Te by measurement -> Debye temperature 143 K
Cu (low-temperature value) by measurement -> Debye temperature 343 K
SiC by measurement -> Debye temperature 1030 K
Kr (solid, measured at about half the Debye temperature) by measurement -> Debye temperature 60 K
Tl (fitted to room-temperature data, calorimetric, 298 K) by measurement -> Debye temperature 96 K
V2.97Si (calorimetric) by measurement -> Debye temperature 340 K
Al (from sound velocities, elastic) by measurement -> Debye temperature 402 K
Os (hcp, calorimetric, 0 K) by measurement -> Debye temperature 500 K
Pu0.97Ga0.03 (Fm-3m, δ, elastic) by measurement -> Debye temperature 115 K
Am (limit T to 0 K, calorimetric) by measurement -> Debye temperature 121 K
EuS (Fm-3m, NaCl type, from X-ray Debye-Waller factors, diffraction) by measurement -> Debye temperature 205 K
Rb (Im-3m, bcc, from zero-point energy of measured phonon spectrum, not from specific heat, 12 K) by measurement -> Debye temperature 62 K
Be (measured at about half the Debye temperature) by measurement -> Debye temperature 1440 K
C (graphite, limit T to 0 K, calorimetric) by measurement -> Debye temperature 413 K
MnB2 (calorimetric) by measurement -> Debye temperature 630 K
Pd (Fm-3m, fcc, calorimetric, 298 K) by measurement -> Debye temperature 275 K
Ti0.596Nb0.404 (β (bcc), from measured elastic constants by VRH averaging, elastic) by measurement -> Debye temperature 291 K
Pd (from specific heat at T near half the Debye temperature, calorimetric) by measurement -> Debye temperature 275 K
B2O3 (amorphous, elastic) by measurement -> Debye temperature 259 K
Ir (fcc, approximate) by measurement -> Debye temperature 420 K
Ni (mostly from very low temperature heat capacity, calorimetric) by measurement -> Debye temperature 450 K
Ni (mostly from low-temperature calorimetry) by measurement -> Debye temperature 450 K
ZrZn2 (amorphous, as-sputtered, pressed pellet, non-magnetic, calorimetric) by measurement -> Debye temperature 180 K
RbI (Fm-3m, NaCl type, diffraction, 298 K) by measurement -> Debye temperature 99 K
Li (cubic, elastic, 0 K) by measurement -> Debye temperature 326.74 K
Bi (high-temperature value, T > theta/5, calorimetric) by measurement -> Debye temperature 120 K
Fe (best fit of Debye curve to heat capacity over the range, calorimetric, 32 to 95 K) by measurement -> Debye temperature 453 K
LiNbO3 (Hill average from single-crystal elastic constants, elastic, 298 K) by measurement -> Debye temperature 572.2 K
AgCl by measurement -> Debye temperature 183 K
CsCl (Pm-3m, CsCl structure, from Debye-Waller factors, diffraction, 298 K) by measurement -> Debye temperature 148 K
Lu (elastic, 0 K) by measurement -> Debye temperature 185 K
Au (low-temperature value, T < theta/100, calorimetric) by measurement -> Debye temperature 162 K